Values from experiment

formula, source, refractive index
"TiO2 (I41/amd, at 535 nm, anatase, in the basal plane)", experimental, 2.6066
"Ca3MgSi2O8 (P21/c, at 589 nm, merwinite, greatest principal value)", experimental, 1.724
"ZrO2 (at 589 nm, baddeleyite, least principal value)", experimental, 2.136
KBr (wavelength not stated; range 0.5-25 um), experimental, 1.54
"ZrO2 (film, deposited at 2e-2 Pa, substrate 130 C)", experimental, 1.88
"Al2SiO5 (Pnnm, at 589 nm, andalusite, greatest principal value)", experimental, 1.643
Ge (at 1000 nm), experimental, 4.44
"LiNbO3 (film, at 632.8 nm, LPE film on C-cut LiTaO3, in the basal plane)", experimental, 2.288
"ZrO2 (film, deposited at 30 C)", experimental, 1.9
"CaF2 (Fm-3m, at 589 nm, fluorite, approximate)", experimental, 1.43
"Ag (film, at 492 nm, evaporated)", experimental, 0.123
"CsAl(SO4)2(H2O)12 (at 589 nm, cubic)", experimental, 1.4587
"Na3PO4(H2O)12 (at 589 nm, middle principal value)", experimental, 1.4458
NaCl (rounded value), experimental, 1.5
"CdS (P63mc, at 600 nm, wurtzite, along c, 298 K)", experimental, 2.511
"SiO2 (amorphous, film, at 550 nm)", experimental, 1.45